Measured properties

compound, source, density [g/cm³]
EuCdGeS4 (orthorhombic), lab-measured, 4.59
Ba2NaNb5O15, lab-measured, 5.4076
Te (A8), lab-measured, 6.23
NaAlSi2O6 (jadeite), lab-measured, 3.35
"K6Na2(VO)2(SO4)7 (P43212, calculated from X-ray cell)", lab-measured, 2.684
"PbBr2 (Pnma, C23)", lab-measured, 6.667
MnAl2(SO4)4(H2O)22 (apjohnite), lab-measured, 1.782
Be (given as specific gravity), lab-measured, 1.85
Ca3Si2O7 (kilchoanite), lab-measured, 2.98
CuAgSe (eucairite), lab-measured, 7.5
PtS2 (300 K), lab-measured, 7.85
Pt (initial density of shock-compression sample), lab-measured, 21.4